Values from experiment

In the laboratory, Al2Si2O5(OH)4 (kaolinite, dilute Fe3+ substituting for Al, for Fe, 4 K) shows a quadrupole splitting of 0.52 mm/s.

According to lab measurements, (XeF)(Sb2F11) (for Xe) has a quadrupole splitting of 41.5 mm/s.

According to lab measurements, BaRuO4(H2O) (for Ru, 4.2 K) has a quadrupole splitting of 0.44 mm/s.

According to lab measurements, SrFe11O19 (P63/mmc, powder, magnetoplumbite, 4f1 site, nominal Fe-deficient composition, for Fe, 298 K) has a quadrupole splitting of 0.17 mm/s.

In the laboratory, SrFe6Cr6O19 (12k site, paramagnetic, for Fe, 870 K) shows a quadrupole splitting of 0.77 mm/s.

According to lab measurements, FeNb0.6W0.4O4 (intermediate-valence Fe doublet, for Fe, 180 K) has a quadrupole splitting of 1.68 mm/s.

In the laboratory, Fe7Si8O22(OH)2 (grunerite, Fe2+ at M(4), for Fe, 77 K) shows a quadrupole splitting of 1.54 mm/s.

According to lab measurements, FeN0.0955 (austenite, Fe site with N neighbour, for Fe, 293 K) has a quadrupole splitting of 0.29 mm/s.

According to lab measurements, EuFe4P12 (Im-3, filled skutterudite, low temperature, for Eu) has a quadrupole splitting of 1.2 mm/s.

According to lab measurements, Fe3(PO4)2(OH)2(H2O)6 (ferrostrunzite, Fe2+ in O2(OH2)4 site, first doublet, for Fe, 50 K) has a quadrupole splitting of 2.65 mm/s.

According to lab measurements, Fe1.5Cr1.5O4 (Fd-3m, spinel, octahedral Fe3+, for Fe, 298 K) has a quadrupole splitting of 0.441 mm/s.

In the laboratory, Fe(OH)2 (dispersed on carbon electrode in 4 M KOH at -1.1 V, for Fe) shows a quadrupole splitting of 2.89 mm/s.